- KCl (adiabatic, 298 K): elastic constant C44 (experimental) 6.3 GPa
- H2O (hexagonal ice): elastic constant C44 (experimental) 3.3 GPa
- Th (298 K): elastic constant C44 (experimental) 46 GPa
- Y3Al5O12 (cubic (YAG)): elastic constant C44 (experimental) 115 GPa
- H2O (ice, adiabatic, artificial ice, corrected to -16 C, 257 K): elastic constant C44 (experimental) 3.2 GPa
- FeS2 (Pa-3, pyrite): elastic constant C44 (experimental) 104 GPa
- NbN (film, cubic, epitaxial (001) film on MgO): elastic constant C44 (experimental) 125 GPa
- Ga0.1Al0.9PO4: elastic constant C44 (experimental) 34 GPa
- Cu0.926Al0.074 (α, adiabatic, 298 K): elastic constant C44 (experimental) 77 GPa
- Fe (α): elastic constant C44 (experimental) 112 GPa
- GaAs (cubic): elastic constant C44 (experimental) 60 GPa
- Y3Al5O12 (298 K): elastic constant C44 (experimental) 115 GPa